Values from experiment

formula, source, cohesive energy [kJ/mol]
K (standard atomization enthalpy), measured, 90
Na (enthalpy of atomization), measured, 107.3